Experimental results

When Ti8Fe3Ru18B8 is measured, the Curie temperature is 225 K. When Dy0.7Er0.3Al2 is measured, the Curie temperature is 48 K. When CdCr2Se4 (Fd-3m, spinel) is measured, the Curie temperature is 128 K. Researchers measured Ni2MnGa (austenite) and found that its Curie temperature is 363 K. Researchers measured FeCr2S4 (powder) and found that its Curie temperature is 185 K. When YFe3H5 is measured, the Curie temperature is 545 K. When FeCr2O4 (ferrimagnetic, tetragonal below 135 K) is measured, the Curie temperature is 69 K. When SmMn2Ge2 (antiferromagnetic between 106.5 and 153 K) is measured, the Curie temperature is 341 K.